composition & method & core-level binding energy [eV] \\
\hline
WC (film, 4f7/2, sputtered film, for W) & experiment & 31.7 \\
VN (1s, for N) & experiment & 397.2 \\